Experimental results

composition, source, optical gap [eV]
"CuCrO2 (film, Mg-doped, p-type, RF sputtered)", experimental, 3.1
"TiO2 (film, as deposited)", experimental, 3.7